HfI4 (cubic, 298 K) was studied experimentally, and its density equals 5.6 g/cm³. Nb (293 K) was studied experimentally, and its density equals 8.6 g/cm³.